Experimental results

GaN ((0001) face, n-type, Ga-polarity, cleaned surface) by measurement -> work function 3.5 eV
Y (P63/mmc, hcp) by measurement -> work function 3.07 eV
Al (298 K) by measurement -> work function 4.18 eV
Ni (Richardson plot value, 1150 to 1700 K) by measurement -> work function 5.24 eV
Si (photoelectric threshold of semiconductor, surface possibly not fully clean) by measurement -> work function 4.8 eV
Mo (capacitor top electrode material) by measurement -> work function 4.64 eV
Al (average of many determinations) by measurement -> work function 4.25 eV
Th by measurement -> work function 3.68 eV
WC (Richardson value, A = 2.7 A/cm2K2) by measurement -> work function 3.6 eV
NbC (2000 K) by measurement -> work function 3.58 eV
Au (film, sintered at 200 C) by measurement -> work function 5.4 eV
Al (clean metal electrode) by measurement -> work function 4.28 eV
Cs (bcc, printed beside the (100) row; possibly polycrystalline or film, orientation mark not legible) by measurement -> work function 2.14 eV
Mg by measurement -> work function 3.35 eV
Ti (thermionic) by measurement -> work function 4.53 eV
Pt (Fm-3m, fcc (A1)) by measurement -> work function 5.55 eV
Ce (W0 in W = W0 + alpha T, extrapolated to 0 K) by measurement -> work function 2.8 eV
Zn (clean surface in vacuum) by measurement -> work function 4.4 eV
Ba3Ho4O9 (thermionic, 1300 K) by measurement -> work function 2.33 eV
Hf by measurement -> work function 3.6 eV
Al ((111) face, fcc) by measurement -> work function 4.24 eV
Re (P63/mmc, hcp) by measurement -> work function 4.96 eV
W ((116) face, bcc) by measurement -> work function 4.39 eV
Co (clean surface in vacuum) by measurement -> work function 5 eV